formula	defect level above the valence band (measured) [eV]
SiC (R3m, 15R, acceptor, one of several inequivalent sites, for Al)	0.236
ZnSe (single acceptor (0/-), for Ni)	1.85
GaAs (acceptor, shallower of two levels, for Fe)	0.2
GaAs (simple acceptor, ionization energy, for C)	0.03
Si (donor, p-type, for Au)	0.33
InP ((110) face, 0/+ charge transition, donor, vacancy at cleaved p-type surface, not bulk, for P surface vacancy)	0.75
Si (donor, interstitial-substitutional pair, activation energy, for CrAu pair)	0.35
ZnSe (Cr2+/Cr+ charge transition, Franck-Condon energy given separately, for Cr)	1.93